Laboratory data

- Au (initial differential heat, zero-coverage limit, for C2H2): heat of adsorption (experimental) 21 kcal/mol
- C (powder, graphite, isosteric heat, zero-coverage limit, graphitized carbon black, for CD4, 260.6 K): heat of adsorption (experimental) 3.005 kcal/mol